Task: give the experimental result for Cd (cast, pure, 291 K).
Answer: heat capacity 25.85 J/(mol K)

Q: What heat capacity has been measured for MoSi2 (97.8% MoSi2, with Fe2O3 and SiO2 impurities, 303 K)?
A: 64.8 J/(mol K).

Task: give the experimental result for W (bcc, 298 K).
Answer: heat capacity 26.1 J/(mol K)

Q: What heat capacity has been measured for Cr2N (approximate value, 294 K)?
A: 69 J/(mol K).

Q: What heat capacity has been measured for Se (mean over the range, 273 to 373 K)?
A: 26.8 J/(mol K).

Q: What heat capacity has been measured for Ce (mean over 0-100 C, 273 to 373 K)?
A: 26.3 J/(mol K).

Task: give the experimental result for Fe3O4 (magnetite, α, 298.15 K).
Answer: heat capacity 150.8 J/(mol K)

Task: give the experimental result for Fe2SiO4 (fayalite, presumably 298 K).
Answer: heat capacity 133.1 J/(mol K)

Task: give the experimental result for SiO2 (amorphous, 273 K).
Answer: heat capacity 42 J/(mol K)

Q: What heat capacity has been measured for CaCO3?
A: 85 J/(mol K).

Q: What heat capacity has been measured for CuSO4(H2O)3 (298 K)?
A: 204.9 J/(mol K).

Q: What heat capacity has been measured for CaSiO3 (P-1, α (cyclowollastonite), 298.15 K)?
A: 86.48 J/(mol K).